Laboratory data

According to lab measurements, GaN (donor, 0/+ transition, for carbon-hydrogen complex (C_N H_i)) has a defect level above the valence band of 0.15 eV.

According to lab measurements, C (diamond, acceptor, substitutional, low doping, for B) has a defect level above the valence band of 0.37 eV.